Values from experiment

compound, source, saturation moment per atom [μB]
"Tb (α′, ferromagnetic moment near 0 K, along b)", measured, 9.3